{"formula": "Ti2O3 (trigonal, 298 K)", "source": "measured", "standard entropy [J/(mol K)]": 77.3}
{"formula": "CoBr2 (trigonal)", "source": "measured", "standard entropy [J/(mol K)]": 134}